Experimental results

- Fe (Im-3m, polycrystal, α, for Sb, 1073 to 1173 K): diffusion prefactor D0 (lab-measured) 1100 cm²/s
- SnO2 (film, chemical (ambipolar) diffusion, below 700 K, for O): diffusion prefactor D0 (lab-measured) 7.6e-08 cm²/s
- Al0.9796Zn0.0204 (polycrystal, for Zn, 714 to 894 K): diffusion prefactor D0 (lab-measured) 0.18 cm²/s
- CaMgSi2O6 (diopside, for Sr, along a): diffusion prefactor D0 (lab-measured) 6.4 cm²/s
- UN (Fm-3m, polycrystal, rock-salt, chemical diffusion, for N, 2073 to 2673 K): diffusion prefactor D0 (lab-measured) 12 cm²/s
- Fe (bcc, for N): diffusion prefactor D0 (lab-measured) 0.005 cm²/s
- Si (for Ge, 1303 to 1575 K): diffusion prefactor D0 (lab-measured) 2500 cm²/s
- Si (low dopant concentration, for S, 1323 to 1623 K): diffusion prefactor D0 (lab-measured) 0.9 cm²/s
- Si (apparent, vacancy-controlled interstitial-substitutional mechanism assumed, for Ni, 723 to 1073 K): diffusion prefactor D0 (lab-measured) 0.1 cm²/s
- InSb (for Zn): diffusion prefactor D0 (lab-measured) 1.4e-07 cm²/s
- Nb (Im-3m, bcc, below 250 K, for H): diffusion prefactor D0 (lab-measured) 9e-05 cm²/s
- TiO2 (polycrystal, for Fe, 1043 to 1273 K): diffusion prefactor D0 (lab-measured) 0.02 cm²/s